Values from experiment

Cs2CdCl4 (H, beta-K2SO4 type, congruent) by measurement -> melting point 473 °C